Reported measurements

Researchers measured Hg3CrO4S2 (edoylerite, monoclinic) and found that its unit cell is a = 7.53 Å. Researchers measured Tl2CaFe(NO2)6 (J2_1 or related type) and found that its unit cell is a = 10.32 Å. When Yb0.33TaO3 (monoclinic perovskite, unique angle gamma 91.6 deg) is measured, the unit cell is a = 3.79 Å, b = 3.8 Å, c = 7.7 Å. When CsNpF6 (R-3, KOsF6 type, hexagonal axes) is measured, the unit cell is a = 8.02 Å, c = 8.39 Å. Researchers measured Co2Si (C37) and found that its unit cell is a = 7.11 Å, b = 4.92 Å, c = 3.74 Å. Researchers measured Cu2Li2P6O18 and found that its unit cell is a = 9.48 Å, b = 9.42 Å, c = 9.38 Å. Researchers measured BaIr0.33Ti0.67O3 (P63/mmc, hexagonal BaTiO3 type) and found that its unit cell is a = 5.74 Å, c = 14.2 Å. When Na2TbO3 (α, cubic) is measured, the unit cell is a = 4.74 Å. Researchers measured Ni(NH3)6(BF4)2 (J1_1 (K2PtCl6 type)) and found that its unit cell is a = 11.29 Å. When VCl2(N3S2) (β) is measured, the unit cell is a = 5.7 Å, b = 7.8 Å, c = 7.35 Å. When CaIrO3 (orthorhombic) is measured, the unit cell is a = 3.15 Å, b = 9.86 Å, c = 7.29 Å. When K2Mn(CrO4)2(H2O)2 (triclinic) is measured, the unit cell is a = 6.51 Å, b = 7.54 Å, c = 5.74 Å. When Ce2O2S (hexagonal) is measured, the unit cell is a = 4 Å, c = 6.82 Å. Researchers measured Cs2Mn(SO4)2(H2O)6 (Tutton salt) and found that its unit cell is a = 9.43 Å, b = 12.98 Å, c = 6.39 Å. When Mo (Im-3m, bcc, extrapolated to zero carbon content) is measured, the unit cell is a = 3.15 Å. When CaCO3 (aragonite) is measured, the unit cell is a = 4.96 Å, b = 7.97 Å, c = 5.74 Å.